Experimental results

Task: give the experimental result for PrCo4B (P6/mmm, CeCo4B type, 298 K).
Answer: unit cell a = 5.118 Å